Experiments find that TaSe3 (TaSe3 type, monoclinic) has a unit cell of a = 10.411 Å, b = 3.494 Å, c = 9.836 Å.
Experiment gives C70 (polymeric C70, orthorhombic, polymerized at 2 GPa and 300 °C) a unit cell of a = 9.99 Å, b = 17.3 Å, c = 17.92 Å.